{"formula": "Ag (dilute impurity, for Cd)", "source": "measured", "diffusion prefactor D0 [cm²/s]": 0.454}
{"formula": "Cu0.601Ni0.091Zn0.308 (polycrystal, for Zn, 973 to 1173 K)", "source": "measured", "diffusion prefactor D0 [cm²/s]": 0.39}